Laboratory data

- Fe7Se8 (NiAs type, ordered vacancies): Curie temperature (measured) 447 K
- TbFe0.8Ni0.2O2.8F0.2: Curie temperature (measured) 640 K
- Er6Mn23: Curie temperature (measured) 415 K
- La0.7Ca0.3MnO3 (film, single-crystal epitaxial film on LaAlO3): Curie temperature (measured) 225 K
- GdFe2 (Fd-3m, C15 (MgCu2 type)): Curie temperature (measured) 785 K
- YFe1.2Mn0.8: Curie temperature (measured) 260 K
- Bi2NiMnO6 (double perovskite, bulk, high-pressure phase): Curie temperature (measured) 140 K
- SmFeO3: Curie temperature (measured) 673 K
- FePd (Fm-3m, disordered fcc, atomically disordered): Curie temperature (measured) 700 K
- CrS1.17: Curie temperature (measured) 310 K
- UGe2 (Cmcm, ZrSi2 type): Curie temperature (measured) 52 K
- Gd3Fe5O12 (Ia-3d, garnet): Curie temperature (measured) 563 K
- Dy (from antiferromagnetic phase): Curie temperature (measured) 85 K
- Ba3Zn2Fe24O41 (P63/mmc, Z-type hexaferrite): Curie temperature (measured) 630 K
- GdRh2 (Fd-3m, powder, cubic Laves phase): Curie temperature (measured) 75 K
- Ba2Mg2Fe12O22 (R-3m, Y-type hexaferrite): Curie temperature (measured) 550 K